Measured properties

- Cu (isotropic Lame constant mu, 99.9% purity): shear modulus (lab-measured) 46 GPa